Q: What extinction coefficient has been measured for SiO2 (at 28650 nm, α-quartz, in the basal plane)?
A: 0.016.

Task: give the experimental result for GaAs (at 633 nm).
Answer: extinction coefficient 0.19

Q: What extinction coefficient has been measured for NaCl (film, at 59000 nm)?
A: 6.7.

Task: give the experimental result for PbSe (at 1240 nm).
Answer: extinction coefficient 1.1

Q: What extinction coefficient has been measured for Si (at 700 nm)?
A: 0.011.

Task: give the experimental result for InP (at 746.9 nm, 524 K).
Answer: extinction coefficient 0.35

Q: What extinction coefficient has been measured for W (at 579 nm)?
A: 2.7.

Q: What extinction coefficient has been measured for Ir (at 8266 nm)?
A: 45.

Task: give the experimental result for Cu (at 193 nm).
Answer: extinction coefficient 1.4

Task: give the experimental result for GaAs (at 600 nm).
Answer: extinction coefficient 0.25